## KMgCl3(H2O)6 (at 589 nm, carnallite, natural, New Mexico, least principal value)
Lab-measured results
refractive index: 1.465

## Ag2HPO4 (at 589 nm, hexagonal, relative to air, along c)
Lab-measured results
refractive index: 1.7983

## CuCl (at 589 nm)
Lab-measured results
refractive index: 1.973

## Be2SiO4 (phenakite, red light, along c)
Lab-measured results
refractive index: 1.67

## Ta (at 589 nm, bcc)
Lab-measured results
refractive index: 2.05

## GaAs (at 400 nm)
Lab-measured results
refractive index: 4.373

## Pt(NH3)2Cl4 (isomer with NH3 trans to NH3, middle principal value)
Lab-measured results
refractive index: 1.856

## Na3AsO4(H2O)12 (at 589 nm, trigonal, in the basal plane)
Lab-measured results
refractive index: 1.457

## PbFe2(AsO4)2(OH)2 (Cccm, at 589 nm, carminite, greatest principal value)
Lab-measured results
refractive index: 2.06

## ZnS (at 4300 nm, Irtran 2)
Lab-measured results
refractive index: 2.25

## SiO2 (amorphous, at 578 nm, fused silica, 1101 K)
Lab-measured results
refractive index: 1.4687

## Si (at 310 nm)
Lab-measured results
refractive index: 5.01

## Na2Ca2(Al2Si3O10)3(H2O)8 (at 589 nm, mesolite, least principal value)
Lab-measured results
refractive index: 1.506

## Ta2O5 (film, visible)
Lab-measured results
refractive index: 2.02

## CaAl2Si4O12(H2O)4 (at 589 nm, laumontite, single listed value)
Lab-measured results
refractive index: 1.52

## Hg2Cl2 (at 671 nm, calomel, along c)
Lab-measured results
refractive index: 2.6006

## Al4C3 (R-3m, at 589 nm, in the basal plane, 293 K)
Lab-measured results
refractive index: 2.7

## SiO2 (amorphous, at 404.66 nm, synthetic fused silica, 293 K)
Lab-measured results
refractive index: 1.4696

## Pb2Al4(CO3)4(OH)8(H2O)3 (Pmma, at 589 nm, dundasite, approximate, middle principal value)
Lab-measured results
refractive index: 1.716

## Mg3(BO3)2 (at 589 nm, kotoite, natural, Rezbanya, middle principal value)
Lab-measured results
refractive index: 1.653

## K6Nd4(SO4)9(H2O)8 (at 589 nm, greatest principal value)
Lab-measured results
refractive index: 1.57

## K2SnCl6 (at 486.1 nm)
Lab-measured results
refractive index: 1.6717

## MgF2 (at 500 nm, in the basal plane, 298 K)
Lab-measured results
refractive index: 1.38

## Na3CeSi6O15(H2O)6 (at 589 nm, sazhinite, least principal value)
Lab-measured results
refractive index: 1.525